composition & method & refractive index \\
\hline
AsS (P21/c, at 589 nm, realgar, least principal value) & experiment & 2.538 \\
KAlSi3O8 (P-1, at 589 nm, microcline, greatest principal value) & experiment & 1.525 \\
Mn3(OH)2(B(OH)4)(PO4) (Pnma, at 589 nm, seamanite, least principal value) & experiment & 1.64 \\
Co (at 1500 nm) & experiment & 5.22 \\
KNbO3 (at 1064 nm, orthorhombic (mm2), along c) & experiment & 2.1194 \\
KTaO3 (cubic perovskite) & experiment & 2.24 \\
GaSe (at 694 nm, along c, 293 K) & experiment & 2.72 \\
Ba(UO2)2(PO4)2(H2O)10 (at 589 nm, uranocircite) & experiment & 1.583 \\
Mg3(PO4)2 (P21/c, at 589 nm, farringtonite, natural mineral, least principal value) & experiment & 1.54 \\
LiSrAlF6 (colquiriite, Cr-doped laser crystal) & experiment & 1.4 \\
Rb2Cu(SO4)2(H2O)6 (at 589 nm, Tutton's salt, least principal value) & experiment & 1.4886 \\
SrB4O7 (at 589 nm, least principal value) & experiment & 1.734 \\
CaMn2(BeSiO4)3 (P21/c, at 589 nm, trimerite, middle principal value) & experiment & 1.72 \\
TiO2 (P42/mnm, rutile) & experiment & 2.77 \\
CdS (at 1150 nm, hexagonal (6mm), in the basal plane) & experiment & 2.32 \\
Ca(IO3)2(H2O) (P21/c, at 589 nm, brüggenite, greatest principal value) & experiment & 1.814 \\
Cr (at 630 nm) & experiment & 3.1 \\
Mg7Si8O22(OH)2 (at 589 nm, anthophyllite, mean index, natural asbestos fibre) & experiment & 1.61 \\
CaSiO3 (at 589 nm, α, pseudowollastonite, greatest principal value) & experiment & 1.654 \\
RbGa(SO4)2(H2O)12 (at 589 nm, alum) & experiment & 1.4658 \\
SiO2 (amorphous, at 1000 nm, fused silica) & experiment & 1.5 \\
Pb0.8Sn0.2Te (approximate, infrared) & experiment & 6 \\
CsBr (infrared window) & experiment & 1.66 \\
NaNdF4 (P-6, hexagonal, in the basal plane) & experiment & 1.493 \\